{"formula": "SmMn6Al6 (R-3m, Th2Zn17 type)", "source": "lab-measured", "magnetic order": "antiferromagnetic"}
{"formula": "Pr2NiB10 (Pbam)", "source": "lab-measured", "magnetic order": "antiferromagnetic"}
{"formula": "Cd2Ru2O7 (pyrochlore)", "source": "lab-measured", "magnetic order": "antiferromagnetic"}
{"formula": "GaCMn3 (low-temperature phase, ferromagnetic (111) sheets coupled antiparallel)", "source": "lab-measured", "magnetic order": "antiferromagnetic"}
{"formula": "LaMnO3 (O' orthorhombic perovskite, Type A, spins canted with weak ferromagnetic component)", "source": "lab-measured", "magnetic order": "antiferromagnetic"}
{"formula": "YbMnBi2 (P4/nmm, 4 K)", "source": "lab-measured", "magnetic order": "antiferromagnetic"}
{"formula": "Dy2S3 (Pnma, α)", "source": "lab-measured", "magnetic order": "antiferromagnetic"}
{"formula": "CaFe3O5 (Cmcm)", "source": "lab-measured", "magnetic order": "antiferromagnetic"}